Measurements on Te (trigonal) yield a unit cell of a = 4.46 Å, c = 5.93 Å. Measurements on LuGaCuO4 (R-3m, (1,1)-type) yield a unit cell of c = 24.22 Å. By experiment, one obtains for KCl (fcc, extrapolated from room temperature to static limit, zero-point motion removed, 0 K) a unit cell of a = 6.22 Å. Measurements on Co2Ta9S6 (P-62m, doubled c axis cell, Z = 2) yield a unit cell of a = 10.24 Å, c = 6.57 Å. Measurements on Fe0.9Al1.1GeO5 (powder, kyanite, 298 K) yield a unit cell of a = 7.35 Å, b = 8.17 Å, c = 5.79 Å. Measurements on Ag0.5Fe1.5SnS4 yield a unit cell of a = 10.53 Å. Measurements on Sr10(PO4)5.5(BO4)0.5(BO2) (apatite derivative) yield a unit cell of a = 9.8 Å, c = 7.31 Å. Measurements on MnEr2S4 (orthorhombic) yield a unit cell of a = 12.52 Å, b = 12.63 Å, c = 3.75 Å. By experiment, one obtains for Mg2Si (powder, cubic, mechanically alloyed) a unit cell of a = 6.36 Å. Measurements on SrTiO3 (perovskite) yield a unit cell of a = 3.9 Å. By experiment, one obtains for CdGa3MnS7 (tetragonal) a unit cell of a = 9.3 Å, c = 6 Å. Measurements on Ag2S (argentite, cubic, high-temperature form, stable above 179 C) yield a unit cell of a = 4.89 Å.